Laboratory data

According to lab measurements, LiNbO3 (at 1060 nm, phase matching tuned at 107 C, in the basal plane) has a refractive index of 2.2. In the laboratory, SiO2 (amorphous, at 589.3 nm, fused silica, 99.9% fused silica) shows a refractive index of 1.5.